{"formula": "C (graphite, out-of-plane vibrations of the layers, along c)", "source": "experimental", "Debye temperature [K]": 760}
{"formula": "Si (from specific heat at T near half the Debye temperature, calorimetric)", "source": "experimental", "Debye temperature [K]": 630}
{"formula": "Ba8Cu5Si41 (clathrate type-I, diffraction)", "source": "experimental", "Debye temperature [K]": 456}
{"formula": "Hf (from low-temperature heat capacity, calorimetric)", "source": "experimental", "Debye temperature [K]": 252}
{"formula": "SnTe (from 125Te recoil-free fraction, Debye model, 85 to 250 K)", "source": "experimental", "Debye temperature [K]": 141}
{"formula": "La (Fm-3m, fcc, calorimetric)", "source": "experimental", "Debye temperature [K]": 140}
{"formula": "B (from specific heat at T near half the Debye temperature, calorimetric)", "source": "experimental", "Debye temperature [K]": 1220}
{"formula": "K (Debye fit where cv is half the Dulong-Petit value, calorimetric)", "source": "experimental", "Debye temperature [K]": 100}
{"formula": "GaS (P63/mmc, hexagonal)", "source": "experimental", "Debye temperature [K]": 215}
{"formula": "Ti0.8Mo0.2 (Im-3m, bcc (β), calorimetric)", "source": "experimental", "Debye temperature [K]": 305}
{"formula": "CoSc (Pm-3m, CsCl type, extrapolated to 0 K, calorimetric)", "source": "experimental", "Debye temperature [K]": 446}
{"formula": "Rb (Im-3m, bcc, from specific heat between θ/2 and θ, calorimetric)", "source": "experimental", "Debye temperature [K]": 61}
{"formula": "Bi (fit where heat capacity is half the Dulong-Petit value, calorimetric)", "source": "experimental", "Debye temperature [K]": 120}
{"formula": "Ru (low-temperature limit, calorimetric)", "source": "experimental", "Debye temperature [K]": 555}
{"formula": "Tl (low-temperature value)", "source": "experimental", "Debye temperature [K]": 78}
{"formula": "C60 (intermolecular acoustic modes only, Einstein modes fitted separately, calorimetric)", "source": "experimental", "Debye temperature [K]": 37}
{"formula": "LaNi5 (polycrystal, Haucke compound, calorimetric)", "source": "experimental", "Debye temperature [K]": 351}
{"formula": "TiO2 (P42/mnm, rutile, Hill average of single-crystal elastic constants, elastic, 298 K)", "source": "experimental", "Debye temperature [K]": 780.1}
{"formula": "Ni", "source": "experimental", "Debye temperature [K]": 435}
{"formula": "Gd", "source": "experimental", "Debye temperature [K]": 170}
{"formula": "Al55Li35.8Cu9.2 (icosahedral quasicrystal, elastic)", "source": "experimental", "Debye temperature [K]": 501}
{"formula": "Ta (Im-3m, bcc, calorimetric)", "source": "experimental", "Debye temperature [K]": 230}
{"formula": "Pb (fitted near half the Debye temperature, calorimetric)", "source": "experimental", "Debye temperature [K]": 86}
{"formula": "MgO (Fm-3m, periclase, approximate value)", "source": "experimental", "Debye temperature [K]": 940}